Q: What thermal conductivity has been measured for Pb (99.998%, 200 K)?
A: 35 W/(m K).

Q: What thermal conductivity has been measured for Sn (298 K)?
A: 68.29 W/(m K).